Reported measurements

InAs by measurement -> melting point 1210 K
V (uncertain) by measurement -> melting point 2163 K
HgTe (under its own vapour pressure, 12.5 atm) by measurement -> melting point 943 K
TaN by measurement -> melting point 3255 K
GaSe (P63/mmc, hexagonal) by measurement -> melting point 1211 K
RbCl (cubic) by measurement -> melting point 996 K
LiCl by measurement -> melting point 883.15 K
WC by measurement -> melting point 3100 K